Laboratory data

As measured, Al (Fm-3m, fcc, along [100]) is found to have a Young's modulus of 63.7 GPa.
K (Im-3m, bcc) was studied experimentally, and its Young's modulus equals 3.52 GPa.
Fe (80 K) was studied experimentally, and its Young's modulus equals 222.9 GPa.
As measured, Al2O3 (ceramic, 99+% alumina ceramic, typical value) is found to have a Young's modulus of 345 GPa.
As measured, BN (ceramic, α, hot-pressed, parallel to pressing direction, 298 K) is found to have a Young's modulus of 84.83 GPa.
Mo0.682Re0.318 (polycrystal, bcc, recrystallized, 293 K) was studied experimentally, and its Young's modulus equals 367 GPa.
Fe (bulk reference value, conventional grain size) was studied experimentally, and its Young's modulus equals 217 GPa.
As measured, Pd64Ni16P20 (amorphous) is found to have a Young's modulus of 92 GPa.
As measured, KNO3 is found to have a Young's modulus of 18.9 GPa.
As measured, In (face-centred tetragonal) is found to have a Young's modulus of 10.5 GPa.
As measured, ZnO (P63mc, wurtzite, Voigt average from measured single-crystal stiffnesses) is found to have a Young's modulus of 115 GPa.
As measured, Ag (293 K) is found to have a Young's modulus of 73.6 GPa.
As measured, Cu (293 K) is found to have a Young's modulus of 118.6 GPa.
As measured, Si3N4 (amorphous, film, LPCVD, 4-8 at% H) is found to have a Young's modulus of 270 GPa.
As measured, Cd is found to have a Young's modulus of 66.6 GPa.
TaC (cubic face-centered) was studied experimentally, and its Young's modulus equals 500 GPa.
As measured, Al2O3 (ceramic, 99% Al2O3) is found to have a Young's modulus of 345 GPa.
As measured, Al (fcc, average) is found to have a Young's modulus of 68.9 GPa.
SiO2 (amorphous, Type II, flame-fused quartz) was studied experimentally, and its Young's modulus equals 70 GPa.
Ni (film) was studied experimentally, and its Young's modulus equals 200 GPa.
As measured, Al (unalloyed structural-grade metal, rounded value) is found to have a Young's modulus of 70 GPa.
Al2O3 (polycrystal, α, 10 μm fiber, about 99% alumina, 0.1 μm grains) was studied experimentally, and its Young's modulus equals 380 GPa.
As measured, Ni3Al is found to have a Young's modulus of 200 GPa.
ZnS (polycrystal, cubic, 293 K) was studied experimentally, and its Young's modulus equals 87 GPa.
Mo (fiber or wire) was studied experimentally, and its Young's modulus equals 359 GPa.
Zr (polycrystal, made from sponge Zr) was studied experimentally, and its Young's modulus equals 88 GPa.
As measured, BeO (ceramic, 1418 K) is found to have a Young's modulus of 138 GPa.
As measured, TaN (ε, 293 K) is found to have a Young's modulus of 575.65 GPa.
As measured, Zr0.85Y0.15O1.925 (polycrystal, cubic fluorite, 298 K) is found to have a Young's modulus of 233 GPa.
As measured, Ag (cubic, 298 K) is found to have a Young's modulus of 78.89 GPa.
As measured, Si (whisker, along its axis, 298 K) is found to have a Young's modulus of 163 GPa.
As measured, Ge (Fd-3m, diamond, on (111) plane, along in (111) plane) is found to have a Young's modulus of 137.1 GPa.